Experimental results

Fe2TiO4 (Fd-3m, at 650 nm, ulvöspinel, inverse spinel) | experimental | reflectance 19.1 %
Pb2Mn2Si2O9 (Pbcn, at 640 nm, kentrolite, R2, maximum reflectance direction) | experimental | reflectance 14.7 %
HgTe (F-43m, at 580 nm, coloradoite) | experimental | reflectance 37 %
Ag3AuSe2 (at 540 nm, fischesserite, Rmax, average of two) | experimental | reflectance 26.2 %
Ag (at 500 nm, polished, near-normal incidence) | experimental | reflectance 95.2 %
Pt (Fm-3m, at 640 nm, fcc, natural mineral, polished section) | experimental | reflectance 66.8 %
Pt (at 750 nm) | experimental | reflectance 71 %
Rh (film, at 400 nm, normal incidence, mirror coating) | experimental | reflectance 77.4 %
Ni (at 388 nm, electrolytically etched, 298 K) | experimental | reflectance 51.2 %
Pb4Bi6S13 (at 580 nm, cannizzarite, R2, higher of two polarisations, natural mineral) | experimental | reflectance 50.4 %
CuFeSe2 (Pm-3m, at 400 nm, eskebornite, R1, minimum polarisation) | experimental | reflectance 23.5 %
Pd14Ag2Te9 (I4/m, at 650 nm, lukkulaisvaaraite, R1, lower of two polarisations) | experimental | reflectance 57.5 %
Ag (film, at 1060 nm, evaporated film, 298 K) | experimental | reflectance 99 %
PbTeCl2 (at 640 nm, kolarite, R1, minimum) | experimental | reflectance 28.6 %
Al (at 251 nm, polished surface) | experimental | reflectance 80 %
Si (Fd-3m, at 500 nm, diamond cubic) | experimental | reflectance 38.8 %